Measured properties

Experiment gives Ga2O3 (β, perpendicular to (100) plane, nanobelt on graphene vertical device) a breakdown field of 5.2 MV/cm. Experiment gives CdS (dielectric breakdown, approximate) a breakdown field of 2 MV/cm. Experiment gives Ba(Zr0.2Ti0.8)O3 (film, 350 nm film, magnetron sputtered) a breakdown field of 5.7 MV/cm. Experiment gives KCl (298 K) a breakdown field of 1 MV/cm. Experiments find that Al2O3 (ceramic, 99.5% alumina) has a breakdown field of 0.087 MV/cm. Experiment gives Al2O3 (R-3c, sapphire) a breakdown field of 0.4 MV/cm. Experiments find that KCl (mean of 55 specimens, untreated, 293 K) has a breakdown field of 1.19 MV/cm. Experiment gives BN (hexagonal) a breakdown field of 0.45 MV/cm. Experiment gives Al2O3 (298 K) a breakdown field of 0.05 MV/cm. Experiments find that InP has a breakdown field of 0.2 MV/cm. Experiment gives SiO2 (amorphous, 300 K) a breakdown field of 6 MV/cm. Experiment gives NaCl (static (DC) field) a breakdown field of 1.5 MV/cm.